Task: give the experimental result for Na2BeSi2O6 (chkalovite).
Answer: unit cell a = 21.19 Å, b = 21.13 Å, c = 6.88 Å

Task: give the experimental result for BaO (Fm-3m, rocksalt).
Answer: unit cell a = 5.5 Å

Task: give the experimental result for Eu(NH2)2 (I41/amd, tetragonal).
Answer: unit cell a = 5.45 Å, c = 10.86 Å

Task: give the experimental result for Rh8PdS8 (ρ-phase).
Answer: unit cell a = 9.93 Å